Bi2Sr2Ca0.7Y0.3Cu2O8.30 (orthorhombic) by measurement -> superconducting temperature 86 K
La1.85Sr0.15CuO4 (oxygen content 4-delta) by measurement -> superconducting temperature 36 K
Ta0.35Nb0.35Zr0.1Hf0.1Ti0.1 (Im-3m, bcc) by measurement -> superconducting temperature 8.03 K
SrTiO3 (1e+20 carriers per cm³, perovskite, Nb-doped, maximum against carrier concentration, approximate) by measurement -> superconducting temperature 0.45 K